{"formula": "Be (hexagonal, polarised along [010], along [100], 293 K)", "source": "experimental", "transverse speed of sound [km/s]": 9}
{"formula": "Mg2SiO4 (isotropic average, from elastic constants, 1200 K)", "source": "experimental", "transverse speed of sound [km/s]": 4.7}
{"formula": "CdS (along c)", "source": "experimental", "transverse speed of sound [km/s]": 1.8}
{"formula": "BN (F-43m, zinc blende, derived from elastic constants, along [100], 300 K)", "source": "experimental", "transverse speed of sound [km/s]": 12}
{"formula": "KZnF3 (Pm-3m, cubic perovskite, isotropic Hill average of measured single-crystal elastic constants, 295 K)", "source": "experimental", "transverse speed of sound [km/s]": 3.1}
{"formula": "Ni2GeO4 (Fd-3m, polycrystal, spinel)", "source": "experimental", "transverse speed of sound [km/s]": 3.9}
{"formula": "FeCO3 (siderite)", "source": "experimental", "transverse speed of sound [km/s]": 3.6}
{"formula": "W (cubic, 0 K)", "source": "experimental", "transverse speed of sound [km/s]": 2.9}